## KMnGd3F12 (tetragonal)
Experimental results
density: 6.97 g/cm³

## Au (initial density of shock samples)
Experimental results
density: 19.24 g/cm³

## NH4Br (cubic, 298 K)
Experimental results
density: 2.436 g/cm³

## Fe8.99S10 (C2, pyrrhotite-5C, X-ray density, 100 K)
Experimental results
density: 4.67 g/cm³

## ZrB2 (P6/mmm, C32, experimental, not X-ray)
Experimental results
density: 6 g/cm³

## Pd10As4Bi (palladobismutharsenide, orthorhombic)
Experimental results
density: 10.86 g/cm³

## KCs2MnF6 (I4/mmm, powder)
Experimental results
density: 4.24 g/cm³

## Ge3Bi2Te6 (trigonal)
Experimental results
density: 7.111 g/cm³

## Rb (at STP)
Experimental results
density: 1.53 g/cm³

## FeCr2O4 (Fd-3m, spinel)
Experimental results
density: 5.11 g/cm³

## Zn5CaFe2(AsO4)6(H2O)14 (fahleite, calculated from cell)
Experimental results
density: 3.16 g/cm³

## AsSbS3 (P21/c, getchellite, measured specific gravity)
Experimental results
density: 3.92 g/cm³

## Bi2S3 (Pnma, orthorhombic)
Experimental results
density: 6.73 g/cm³

## Pu (monoclinic, 293 K)
Experimental results
density: 19.82 g/cm³

## TiSi
Experimental results
density: 4.34 g/cm³

## La2ZrS5
Experimental results
density: 5.05 g/cm³

## Mn4B (orthorhombic, theoretical density from lattice)
Experimental results
density: 6.87 g/cm³

## MnY4S7 (C2/m, monoclinic, Y5S7 type)
Experimental results
density: 4 g/cm³

## Pb4Ag3CuSb12S24 (nakaseite)
Experimental results
density: 5.3 g/cm³

## V3Si (cubic, theoretical density)
Experimental results
density: 5.74 g/cm³

## Pb0.93La0.07Zr0.65Ti0.35O3 (ceramic)
Experimental results
density: 7.8 g/cm³

## Na2(UO2)2(VO4)2(H2O)6 (strelkinite)
Experimental results
density: 4.22 g/cm³

## Al2O3 (ceramic, 0 to 5% porosity)
Experimental results
density: 3.97 g/cm³

## Mn0.93Ti0.07O (Fm-3m, NaCl type, X-ray, vacancies not counted)
Experimental results
density: 5.35 g/cm³

## Eu2O3 (cubic)
Experimental results
density: 7.42 g/cm³

## ZrB12 (cubic)
Experimental results
density: 3.63 g/cm³

## SnO2 (P42/mnm, cassiterite, specific gravity of mineral)
Experimental results
density: 7 g/cm³

## Ti3SiC2 (ceramic)
Experimental results
density: 4.53 g/cm³

## Nb2O5 (given as specific gravity)
Experimental results
density: 4.47 g/cm³

## HfNbTaTiZr (bcc)
Experimental results
density: 9.9 g/cm³

## Pr6Ga3.33Se14 (hexagonal Ce6Al3.33S14 type)
Experimental results
density: 6.36 g/cm³

## MgSiO3 (enstatite (orthorhombic), natural colourless gem, Mg-rich)
Experimental results
density: 3.25 g/cm³